Experimental results

Experiment gives UN (1600 K) a thermal conductivity of 25 W/(m K).